Measured properties

According to lab measurements, MgO (for O) has a diffusion prefactor D0 of 0.1137 cm²/s. According to lab measurements, Te (for Te, in the basal plane, 578 to 673 K) has a diffusion prefactor D0 of 39100 cm²/s. According to lab measurements, Gd (Im-3m, β, for Gd, 1549 to 1581 K) has a diffusion prefactor D0 of 0.01 cm²/s. In the laboratory, Ti (α, for Mn, along c, 878 to 1135 K) shows a diffusion prefactor D0 of 0.6 cm²/s. According to lab measurements, NiO (for Ni) has a diffusion prefactor D0 of 0.00183 cm²/s. According to lab measurements, Zn (P63/mmc, hcp, for Cu) has a diffusion prefactor D0 of 2.1 cm²/s. In the laboratory, Hf (β (bcc), low-temperature term of two-exponential fit, for Hf) shows a diffusion prefactor D0 of 0.0012 cm²/s. According to lab measurements, Te (polycrystal, for Hg, 543 to 713 K) has a diffusion prefactor D0 of 3.14e-05 cm²/s.